Laboratory data

| formula | transverse speed of sound [km/s], experimental |
|---|---|
| TlBr (cubic, polarised along [1-10], along [110], 298 K) | 1.28 |
| Rb (quasi-isotropic, 298 K) | 0.656 |
| TlBr (polarised along [1-10], along [110], 293 K) | 1.23 |
| BaSO4 (Pnma, barite) | 2.3 |
| InAs (F-43m, 2.4e+17 carriers per cm³, zincblende, n-type, polarised along [1-10], along [110], 300 K) | 1.84 |
| KMg3AlSi3O10(OH)2 (phlogopite, displacement along [100]; density 2.82 g/cm3, along [001]) | 1.5 |
| (Mg0.91Fe0.081)2SiO4 (olivine, Hill average of single-crystal constants, 298 K) | 4.871 |
| PbCl2 (orthorhombic, isotropic Hill average from single-crystal constants, 298 K) | 1.323 |
| CaMgSi2O6 (diopside, Hill average from single-crystal elastic constants, 298 K) | 4.525 |
| Pb (isotropic) | 0.7 |
| PbF2 (Fm-3m, fluorite, Hill average of single-crystal constants, 298 K) | 1.7 |
| Al2O3 (R-3c, fast shear, along [11-20], 300 K) | 6.69 |
| CdSnO3 (polycrystal, perovskite structure) | 3.38 |
| MgMnGeO4 (Pnma, polycrystal, olivine structure, bulk density 4.35 g/cm3) | 3.62 |
| Pd (along [100], 293 K) | 2.43 |
| CsAl(SO4)2(H2O)12 (cubic, Hill average of single-crystal constants, 298 K) | 2.024 |
| NaCl (isotropic average from single-crystal constants, 750 K) | 2.309 |
| (Mn0.04Fe0.77Mg0.12Ca0.08)3Al2Si3O12 (Ia-3d, garnet, displacement along [1-10], along [110]) | 4.5 |
| Na (293 K) | 1.7 |
| CaGeO3 (perovskite) | 4.59 |
| Al (torsion wave in bar) | 3.1 |
| K0.25Rb0.75Cl (Fm-3m, rock salt, Hill average from single-crystal stiffnesses, 300 K) | 1.733 |
| Fe2.22Mg0.39Ca0.21Mn0.18Al2Si3O12 (Ia-3d, garnet, displacement [1-10], along [110]) | 4.77 |
| KF (Fm-3m, polycrystal, NaCl structure, derived from elastic constants and density, VRH average) | 2.548 |